Experimental results

compound	formation enthalpy (lab-measured) [kcal/mol]
Ca(BrO3)2 (298 K)	-163.9
LiCl	-94
FeSO4 (291 K)	-221.3
MoO2	-140
ZrC (Fm-3m, NaCl type, 298 K)	-44
Re5Si3 (298 K)	-37.6
LiAlSi2O6 (α spodumene, 298 K)	-730.1
Cd3N2 (298 K)	38.6